Measured properties

[measured] InSb (173 K): linear thermal expansion coefficient = 4 10⁻⁶/K
[measured] CaSO4(H2O)2 (gypsum, along b, 298 K): linear thermal expansion coefficient = 41.44 10⁻⁶/K
[measured] Ce0.9Fe3.5Co0.5Sb12 (Im-3, skutterudite, 303 to 773 K): linear thermal expansion coefficient = 13.3 10⁻⁶/K
[measured] Be (polycrystal, hot isostatically pressed, grade I-70H): linear thermal expansion coefficient = 11.4 10⁻⁶/K